compound	hole mobility (lab-measured) [cm²/(V s)]
SiC (P63mc, 4H, low doping, 298 K)	120
CsPbBr3	52